Reported measurements

FeAl by measurement -> density 5.6 g/cm³
Rh5Ge3 (Pbam, orthorhombic) by measurement -> density 12 g/cm³